Experimental results

Researchers measured Pb10(PO4)4(SiO4)2 (P63/m, apatite) and found that its unit cell is a = 9.8 Å.